Reported measurements

| compound | cohesive energy [kJ/mol], measured |
|---|---|
| Co (sublimation enthalpy to atoms at 298 K, 298 K) | 428.4 |
| V (enthalpy of atomisation at 298 K, not 0 K, 298 K) | 515.5 |
| K (enthalpy of vaporization of the solid to atoms) | 90 |
| Sc (enthalpy of atomization at 298.15 K, 298.15 K) | 377.8 |
| Pd | 376.6 |
| K (atomisation enthalpy at 298 K, from standard state, 298 K) | 89.62 |
| Pd (Fm-3m, fcc, heat of atomization at 298 K, 298 K) | 390 |
| Mg (atomisation enthalpy) | 148 |
| Ni (heat of atomization at 25 C, 298 K) | 430 |
| Tl (P63/mmc, hcp, sublimation enthalpy) | 182 |
| Mg (hexagonal, enthalpy of sublimation) | 150 |
| MgCO3 (enthalpy of atomisation at 298 K, 298 K) | 2707.7 |
| Zr (standard enthalpy of atomisation, 298 K) | 609 |
| Al (heat of sublimation at 298 K, 298 K) | 326 |
| Ru (standard enthalpy of atomization, 298 K) | 651 |
| Zr (atomization enthalpy of standard state, 298 K) | 608.8 |
| Sr (enthalpy of atomization at 298 K, from standard state, 298 K) | 163.6 |
| Cu (sublimation energy at 298 K, 298 K) | 339 |
| Au (enthalpy of atomization at 298 K, 298 K) | 368 |
| Ca (sublimation enthalpy to atoms) | 178 |
| Zr (sublimation enthalpy) | 593 |
| Y (enthalpy of atomization at 298 K, 298 K) | 421.3 |
| Ge (enthalpy of atomisation at 298 K, not 0 K, 298 K) | 372 |
| Co (atomisation enthalpy at 298.15 K, 298.15 K) | 425 |
| Na2O (atomization energy of the solid, per formula unit) | 881 |
| As (enthalpy of atomisation at 298 K, 298 K) | 288 |
| Te (standard enthalpy of atomization) | 197 |
| SnCl2 (standard enthalpy of atomisation at 298 K, 298 K) | 870.6 |
| Np (enthalpy of atomisation at 298 K, 298 K) | 464.8 |
| Sr (heat of sublimation) | 160.6 |
| Zn (heat of atomization) | 131 |
| B (standard enthalpy of atomization, not 0 K, 298 K) | 560 |